Values from experiment

[measured] Ta (solid at melting point, 3250 K): thermal conductivity = 70 W/(m K)
[measured] Sn (113 K): thermal conductivity = 80.3 W/(m K)